{"formula": "LiNbO3 (along 36-degree rotated Y)", "source": "experimental", "longitudinal speed of sound [km/s]": 7.3}
{"formula": "KBr (bulk (plate) velocity, X-cut, along [100])", "source": "experimental", "longitudinal speed of sound [km/s]": 3.48}
{"formula": "ZnSe (along [110], 300 K)", "source": "experimental", "longitudinal speed of sound [km/s]": 4.61}
{"formula": "Sb", "source": "experimental", "longitudinal speed of sound [km/s]": 3.4}
{"formula": "SrTiO3 (along [110], 293 K)", "source": "experimental", "longitudinal speed of sound [km/s]": 8.098}
{"formula": "FeAl2O4 (Fd-3m, spinel)", "source": "experimental", "longitudinal speed of sound [km/s]": 8.674}
{"formula": "TeO2 (P41212, paratellurite, along [001])", "source": "experimental", "longitudinal speed of sound [km/s]": 4.26}
{"formula": "CaMgSi2O6 (C2/c, diopside, Voigt-Reuss-Hill average, 298 K)", "source": "experimental", "longitudinal speed of sound [km/s]": 8.06}
{"formula": "LiIn (along [110], 293 K)", "source": "experimental", "longitudinal speed of sound [km/s]": 3.82}
{"formula": "WC", "source": "experimental", "longitudinal speed of sound [km/s]": 6.89}
{"formula": "Bi12GeO20 (I23, along [110])", "source": "experimental", "longitudinal speed of sound [km/s]": 3.42}
{"formula": "KMg3AlSi3O10(OH)2 (phlogopite, sample of density 2.80 g/cm3, along [010])", "source": "experimental", "longitudinal speed of sound [km/s]": 7.95}
{"formula": "Co (hexagonal, along [100], 293 K)", "source": "experimental", "longitudinal speed of sound [km/s]": 5.91}
{"formula": "MgAl2O4 (Fd-3m, spinel, natural spinel disordered by heat treatment, isotropic average from single-crystal elastic constants, 298 K)", "source": "experimental", "longitudinal speed of sound [km/s]": 9.794}
{"formula": "Mg2SiO4 (forsterite, isotropic average from elastic moduli, 298 K)", "source": "experimental", "longitudinal speed of sound [km/s]": 8.57}
{"formula": "Cu (along [110])", "source": "experimental", "longitudinal speed of sound [km/s]": 5.07}
{"formula": "Mn (298 K)", "source": "experimental", "longitudinal speed of sound [km/s]": 5.56}
{"formula": "Mg0.7Fe0.3SiO3 (polycrystal, orthopyroxene)", "source": "experimental", "longitudinal speed of sound [km/s]": 7.7}
{"formula": "TlCl (Pm-3m, CsCl type, Hill average from single-crystal constants, 298 K)", "source": "experimental", "longitudinal speed of sound [km/s]": 2.271}
{"formula": "KMgF3 (Pm-3m, cubic perovskite, Hill average of single-crystal elastic constants, 293 K)", "source": "experimental", "longitudinal speed of sound [km/s]": 6.669}
{"formula": "NH4I (Fm-3m, polycrystal, B1)", "source": "experimental", "longitudinal speed of sound [km/s]": 2.63}
{"formula": "Al2O3 (corundum)", "source": "experimental", "longitudinal speed of sound [km/s]": 11.15}
{"formula": "GaAs (along [100], 293 K)", "source": "experimental", "longitudinal speed of sound [km/s]": 4.71}
{"formula": "W", "source": "experimental", "longitudinal speed of sound [km/s]": 5.15}
{"formula": "Mg1.86Fe0.14SiO4 (Pnma, olivine)", "source": "experimental", "longitudinal speed of sound [km/s]": 8.42}
{"formula": "GaAs (F-43m, zincblende, along [110])", "source": "experimental", "longitudinal speed of sound [km/s]": 5.24}
{"formula": "Al (orientation average, 298 K)", "source": "experimental", "longitudinal speed of sound [km/s]": 6.42}
{"formula": "Na0.71Ca0.29Al1.29Si2.71O8 (oligoclase, along [101])", "source": "experimental", "longitudinal speed of sound [km/s]": 5.5}
{"formula": "MgO(Al2O3)3.5 (spinel, along [100], 293 K)", "source": "experimental", "longitudinal speed of sound [km/s]": 9.09}
{"formula": "B2O3 (amorphous, glass)", "source": "experimental", "longitudinal speed of sound [km/s]": 3.6}
{"formula": "B4C", "source": "experimental", "longitudinal speed of sound [km/s]": 13.3}
{"formula": "CaGeO3 (polycrystal, wollastonite structure)", "source": "experimental", "longitudinal speed of sound [km/s]": 6.01}